Laboratory data

B4C (298 K) was studied experimentally, and its standard entropy equals 27.09 J/(mol K).
As measured, MnWO4 (monoclinic, 298 K) is found to have a standard entropy of 135 J/(mol K).
Ca2SiO4 (β-larnite, 298 K) was studied experimentally, and its standard entropy equals 124.26 J/(mol K).
As measured, Ca(OH)2 (P-3m1, portlandite, 298 K) is found to have a standard entropy of 83.39 J/(mol K).
As measured, Al2SiO5 (Pnma, sillimanite, 298 K) is found to have a standard entropy of 95.79 J/(mol K).
CuGeSe2 (298 K) was studied experimentally, and its standard entropy equals 154.9 J/(mol K).
CaF2 (cubic, 298 K) was studied experimentally, and its standard entropy equals 68.9 J/(mol K).
Sc (298 K) was studied experimentally, and its standard entropy equals 34.76 J/(mol K).
Np (298.15 K) was studied experimentally, and its standard entropy equals 50.46 J/(mol K).
As measured, Cs2SO4 (298 K) is found to have a standard entropy of 212 J/(mol K).
C70 (fullerene) was studied experimentally, and its standard entropy equals 464 J/(mol K).
As measured, CdCl2(H2O)2.5 (298 K) is found to have a standard entropy of 227 J/(mol K).
S (orthorhombic α, 298 K) was studied experimentally, and its standard entropy equals 32 J/(mol K).
As measured, K2SO4 (298.15 K) is found to have a standard entropy of 175.56 J/(mol K).
As measured, Na2B4O7(H2O)10 is found to have a standard entropy of 586 J/(mol K).
As measured, CuBr (298 K) is found to have a standard entropy of 96.11 J/(mol K).
As measured, Tb(OH)3 (298 K) is found to have a standard entropy of 128.4 J/(mol K).
RbBrO3 (298.15 K) was studied experimentally, and its standard entropy equals 161 J/(mol K).
(Co(NH3)5Cl)Cl2 (298 K) was studied experimentally, and its standard entropy equals 366.1 J/(mol K).
CaAl2SiO6 (298 K) was studied experimentally, and its standard entropy equals 144.8 J/(mol K).
SrF2 (298 K) was studied experimentally, and its standard entropy equals 82.1 J/(mol K).
SO3 (298.15 K) was studied experimentally, and its standard entropy equals 70.7 J/(mol K).
As measured, Cu2O (298.15 K) is found to have a standard entropy of 93.12 J/(mol K).
PbMoO4 (tetragonal, 298 K) was studied experimentally, and its standard entropy equals 166.1 J/(mol K).